As measured, W (polycrystal, bcc, cast, 1970 K) is found to have a Poisson's ratio of 0.288.
Fe75B25 (amorphous, 293 K) was studied experimentally, and its Poisson's ratio equals 0.32.
As measured, Ca3TaGa3Si2O14 (langasite type, sigma12 component, along a, 290 K) is found to have a Poisson's ratio of 0.29.
As measured, GaAs (along [100], 298 K) is found to have a Poisson's ratio of 0.3.